Mo (polycrystal, for N2, 298 K) was studied experimentally, and its heat of adsorption equals 60.5 kcal/mol.
Ir ((110) face, M-H bond energy, relative to free H atoms, derived from H2 desorption energy, for H) was studied experimentally, and its heat of adsorption equals 63 kcal/mol.
As measured, Ni ((111) face, molecular adsorption, low coverage, for NO) is found to have a heat of adsorption of 25 kcal/mol.
As measured, Fe (initial differential heat, zero-coverage limit, for C2H4) is found to have a heat of adsorption of 68 kcal/mol.
C (powder, graphite, graphitized carbon black Sterling FTG, isosteric, zero coverage, for C6H6) was studied experimentally, and its heat of adsorption equals 9.98 kcal/mol.
Ta (atomically clean surface, for H) was studied experimentally, and its heat of adsorption equals 77 kcal/mol.
W ((111) face, for N2) was studied experimentally, and its heat of adsorption equals 75 kcal/mol.
As measured, Pt ((111) face, fcc, initial heat, low coverage, for CO) is found to have a heat of adsorption of 32 kcal/mol.
As measured, NiO (outgassed surface, for CO) is found to have a heat of adsorption of 26 kcal/mol.
Ta (physisorption, for Xe) was studied experimentally, and its heat of adsorption equals 5.4 kcal/mol.
As measured, Ni ((100) face, binding energy per H atom, relative to atomic H, for H) is found to have a heat of adsorption of 64.6 kcal/mol.
As measured, Ir ((111) face, binding energy of adsorbate to surface, for N) is found to have a heat of adsorption of 127 kcal/mol.
W ((123) face, for H2) was studied experimentally, and its heat of adsorption equals 39 kcal/mol.
Ni ((100) face, low coverage, per adsorbed atom, for C) was studied experimentally, and its heat of adsorption equals 171 kcal/mol.
Ni (film, initial value, falls with coverage, for O2, 77 K) was studied experimentally, and its heat of adsorption equals 70 kcal/mol.
Cu2O (initial heat, fast chemisorption, for CO) was studied experimentally, and its heat of adsorption equals 20 kcal/mol.